PrFe4P12 (Im-3, filled skutterudite) by measurement -> unit cell a = 7.815 Å
Ni9Si4B2 (I4/mcm) by measurement -> unit cell a = 8.632 Å, c = 4.29 Å
NiAsS (F1 type) by measurement -> unit cell a = 5.69 Å
SrFe0.9B0.1O3 (Pm-3m, powder, cubic perovskite, oxygen-deficient, O content 3-delta) by measurement -> unit cell a = 3.856 Å
Ag3SbS3 (pyrargyrite) by measurement -> unit cell a = 11.06 Å, c = 8.73 Å
AuV3 (Pm-3n, A15) by measurement -> unit cell a = 4.883 Å
Al(UO2)2(PO4)2(OH)(H2O)8 (threadgoldite, monoclinic) by measurement -> unit cell c = 19.719 Å
YbMn2 (P63/mmc, MgZn2 type (C14)) by measurement -> unit cell a = 5.233 Å, c = 8.561 Å
PuNi2 (Fd-3m, Cu2Mg type) by measurement -> unit cell a = 7.16 Å
NiTe (P63/mmc, NiAs type, composition may deviate from nominal) by measurement -> unit cell a = 3.95 Å
PrFe12B6 (R-3m, SrNi12B6 type, metastable, alpha-Fe impurity, 200 K) by measurement -> unit cell a = 9.604 Å, c = 7.557 Å
Ge8Sb2Te11 (cubic) by measurement -> unit cell a = 5.95 Å
Sr1.273CoO3 (2H-BaNiO3-related composite structure, c1 of CoO3 column subcell in modulated composite) by measurement -> unit cell c = 2.534 Å
Sm2Co2Ga (Mo2NiB2 type) by measurement -> unit cell a = 5.462 Å, b = 8.552 Å, c = 4.151 Å
CaF2 (cubic) by measurement -> unit cell a = 5.46 Å
Sn2.05Mo15S19 (hexagonal) by measurement -> unit cell a = 9.328 Å, c = 18.678 Å
CdAl2Se4 (tetragonal, chalcopyrite type) by measurement -> unit cell c = 10.68 Å
Zn0.5Mn0.5Se (P63mc, wurtzite, quenched from 900 C) by measurement -> unit cell a = 4.086 Å, c = 6.674 Å
Li7PaO6 (hexagonal axes) by measurement -> unit cell a = 5.55 Å, c = 15.84 Å
YbOBr by measurement -> unit cell a = 3.78 Å, c = 8.362 Å
UO3(H2O)2 (orthorhombic alteration product of ianthinite) by measurement -> unit cell a = 7.17 Å, b = 11.46 Å, c = 15.2 Å
Na2Si4O8(OH)2(H2O)4 (makatite) by measurement -> unit cell a = 7.388 Å, b = 18.094 Å, c = 9.523 Å
Ti5O9 (triclinic) by measurement -> unit cell a = 5.569 Å, b = 7.12 Å, c = 8.865 Å
Bi12TiO20 (sillenite) by measurement -> unit cell a = 10.15 Å
HfRuP (P-62m, ordered Fe2P type) by measurement -> unit cell a = 6.414 Å, c = 3.753 Å
Nb3Sn (Pm-3n, A15, 298 K) by measurement -> unit cell a = 5.293 Å
Ge30.7P15.3Se5.38 (Fm-3, type-I clathrate superstructure (semiclathrate)) by measurement -> unit cell a = 20.31 Å
Sb5O7I (6MA2 (epsilon)) by measurement -> unit cell a = 6.77 Å, b = 38.5 Å, c = 13.4 Å
Al7O3(BO3)(SiO4)3 (dumortierite) by measurement -> unit cell a = 11.79 Å, b = 20.209 Å, c = 4.702 Å
KZnF3 (perovskite) by measurement -> unit cell a = 4.055 Å
(NbSe4)3I (P4/mnc, tetragonal) by measurement -> unit cell a = 9.489 Å, c = 19.13 Å
Mn3O4 (I41/amd, α, hausmannite, tetragonal, large F-centred cell, approximate) by measurement -> unit cell a = 8.14 Å